Measured properties

Task: give the experimental result for SiO2 (at 589 nm, quartz, prasiolite (heat-treated green quartz), along c).
Answer: refractive index 1.553

Task: give the experimental result for MgF2 (at 200 nm, along c).
Answer: refractive index 1.436

Task: give the experimental result for KBr (Fm-3m, n infinity, electronic long-wavelength limit).
Answer: refractive index 1.537

Task: give the experimental result for Ca2AlFeO5 (at 671 nm, brownmillerite, lithium light, least principal value).
Answer: refractive index 1.96

Q: What refractive index has been measured for K3Fe(CN)6 (at 687 nm, monoclinic, greatest principal value)?
A: 1.5759.

Task: give the experimental result for Na0.6Ca0.4Al1.4Si2.6O8 (at 589 nm, low-temperature plagioclase (andesine), greatest principal value).
Answer: refractive index 1.557

Q: What refractive index has been measured for MgRb2(SO4)2(H2O)6 (at 589 nm, least principal value, 298 K)?
A: 1.4672.

Task: give the experimental result for Mn9Si4O16(OH)2 (at 589 nm, sonolite, biaxial crystal).
Answer: refractive index 1.778

Q: What refractive index has been measured for FeWO4 (P2/c, at 671 nm, ferberite, least principal value)?
A: 2.255.

Task: give the experimental result for BeAl2O4 (chrysoberyl, Cr-doped, along c).
Answer: refractive index 1.756

Q: What refractive index has been measured for Na3HP2O6(H2O)9 (at 589 nm, least principal value, 298 K)?
A: 1.4653.

Task: give the experimental result for CaSO4 (Cmcm, at 589 nm, anhydrite, least principal value).
Answer: refractive index 1.5693

Q: What refractive index has been measured for Fe2Al2(UO2)2(PO4)4(SO4)(OH)2(H2O)18 (at 589 nm, coconinoite, middle principal value)?
A: 1.588.

Q: What refractive index has been measured for Cu(ClO4)2(H2O)6 (at 589 nm, middle principal value)?
A: 1.505.

Q: What refractive index has been measured for BaAl2(CO3)2(OH)4(H2O)3 (P-1, at 589 nm, hydrodresserite, middle principal value)?
A: 1.594.

Q: What refractive index has been measured for K2CaU6O20(H2O)9 (at 589 nm, rameauite, middle principal value)?
A: 1.95.

Q: What refractive index has been measured for Al(OH)3 (P21/c, at 589 nm, gibbsite, least principal value)?
A: 1.568.

Q: What refractive index has been measured for Bi2O3 (film, at 550 nm)?
A: 2.45.

Q: What refractive index has been measured for NaAlSiO4 (at 589 nm, carnegieite, greatest principal value)?
A: 1.514.

Task: give the experimental result for FeO(OH) (Cmcm, at 589 nm, lepidocrocite (γ), least principal value).
Answer: refractive index 1.94

Q: What refractive index has been measured for PbMoO4 (n_infinity, electronic long-wavelength limit, along c)?
A: 2.127.

Q: What refractive index has been measured for Zn3(AsO3)2 (at 589 nm, reinerite, middle principal value)?
A: 1.79.

Task: give the experimental result for Al2O3 (film, at 550 nm, substrate at 40 C).
Answer: refractive index 1.54

Task: give the experimental result for YVO4 (I41/amd, at 808 nm, Nd-doped laser crystal, in the basal plane).
Answer: refractive index 1.9721